Values from experiment

- K2CrO4 (273 to 373 K): volume thermal expansion coefficient (measured) 113 10⁻⁶/K
- LiF (fcc, 300 K): volume thermal expansion coefficient (measured) 99 10⁻⁶/K
- Ca3Al2Si3O12 (Ia-3d, grossular, from equation of state, 298 K): volume thermal expansion coefficient (measured) 20 10⁻⁶/K
- Li (100 to 273 K): volume thermal expansion coefficient (measured) 102 10⁻⁶/K
- Sr5(VO4)3F: volume thermal expansion coefficient (measured) 30 10⁻⁶/K
- SiO2 (quartz, from density temperature derivative, sum of linear coefficients, 298 K): volume thermal expansion coefficient (measured) 36 10⁻⁶/K
- Fe2O3 (R-3c, hematite, 1000 K): volume thermal expansion coefficient (measured) 41 10⁻⁶/K
- SbI3 (mean over range, 194 to 290 K): volume thermal expansion coefficient (measured) 170 10⁻⁶/K
- Pb (273 to 373 K): volume thermal expansion coefficient (measured) 84 10⁻⁶/K
- Mg2SiO4 (gamma): volume thermal expansion coefficient (measured) 20 10⁻⁶/K
- KClO3 (195 to 294 K): volume thermal expansion coefficient (measured) 220 10⁻⁶/K
- Al (298 K): volume thermal expansion coefficient (measured) 69 10⁻⁶/K
- CsI (303 to 348 K): volume thermal expansion coefficient (measured) 165 10⁻⁶/K
- MgO (periclase, 298 K): volume thermal expansion coefficient (measured) 32 10⁻⁶/K
- Mg2SiO4 (Pnma, forsterite, mean, relative to volume at 296 K, 296 to 1293 K): volume thermal expansion coefficient (measured) 39 10⁻⁶/K
- SiO2 (amorphous, 273 to 373 K): volume thermal expansion coefficient (measured) 1.8 10⁻⁶/K